Values from experiment

CaSO4(H2O)2 (powder, gypsum) was studied experimentally, and its mean surface energy equals 0.04 J/m².